Reported measurements

According to lab measurements, Ni (polycrystal, for Fe, 1223 to 1643 K) has an activation energy of diffusion of 60.4 kcal/mol.
According to lab measurements, Mn0.08Ti0.92 (β, interdiffusion, for Mn, 1103 to 1463 K) has an activation energy of diffusion of 35.2 kcal/mol.
According to lab measurements, Ag0.9323Sn0.0677 (for Ag) has an activation energy of diffusion of 37 kcal/mol.
In the laboratory, AgCl (for Cl) shows an activation energy of diffusion of 36.3 kcal/mol.